Laboratory data

Experiments find that Yb0.47Fe0.38Co3.62Sb12.4 (Im-3, 2.2e+21 carriers per cm³, filled skutterudite, n-type, total, 300 K) has a thermal conductivity of 2.66 W/(m K).